[experimental] Ni (γ, for O, 1173 K): diffusion coefficient = 7e-10 cm²/s
[experimental] Nb (polycrystal, for Nb, 2680 K): diffusion coefficient = 1.43e-08 cm²/s
[experimental] Si (for O, 1250 K): diffusion coefficient = 8.2e-12 cm²/s
[experimental] Nb (for Nb, 1354 K): diffusion coefficient = 3.84e-16 cm²/s
[experimental] CoO (for Co, 1873 K): diffusion coefficient = 1.5e-07 cm²/s
[experimental] TiO2 (for O, 1673 K): diffusion coefficient = 2.5e-11 cm²/s
[experimental] Ni (for H, 438 K): diffusion coefficient = 1.05e-07 cm²/s
[experimental] Fe (polycrystal, Armco iron, for H, 298 K): diffusion coefficient = 6.3e-05 cm²/s
[experimental] Ti (alpha, for C, 1009 K): diffusion coefficient = 2e-09 cm²/s